AgGaSe2 (I-42d, chalcopyrite) | experimental | electronic permittivity 6.8
HgSe | experimental | electronic permittivity 12.2
NaCl | experimental | electronic permittivity 2.35
ZnTe (F-43m, sphalerite) | experimental | electronic permittivity 7.28
KBr (Fm-3m, rock-salt, square of optical refractive index) | experimental | electronic permittivity 2.33
C60 (fullerene, approximate, zero-energy limit of energy-loss function) | experimental | electronic permittivity 4
B (R-3m, β-rhombohedral, in the basal plane) | experimental | electronic permittivity 9.12
CsBr (low temperature) | experimental | electronic permittivity 2.83
GaAs (F-43m, zincblende, 4 K) | experimental | electronic permittivity 10.9
SiO2 (amorphous, film) | experimental | electronic permittivity 2.2
SnO2 (P42/mnm, rutile, low temperature) | experimental | electronic permittivity 3.92
GaP (below interband, above phonon frequencies) | experimental | electronic permittivity 9.1